Laboratory data

| compound | unit cell, measured |
|---|---|
| Cu8GeS6 (P4232, γ, 333 K) | a = 9.909 Å |
| Bi2Sr2CaCu2O8 (subcell, nonconventional Amaa setting) | a = 5.399 Å, b = 5.414 Å, c = 30.9 Å |
| RbLuP2O7 (NaFeP2O7 (I) type) | a = 7.643 Å, b = 10.785 Å, c = 8.606 Å |
| K3TaOF6 (powder, cubic) | a = 8.9 Å |
| PtO2 (hexagonal) | a = 3.1 Å, c = 4.35 Å |
| PtSi (MnP type) | a = 5.595 Å, b = 3.603 Å, c = 5.932 Å |
| Ni2P (hexagonal) | a = 5.862 Å, c = 3.367 Å |
| Yb2Fe3O7 (P63/mmc, (2,1)-type) | a = 3.47 Å |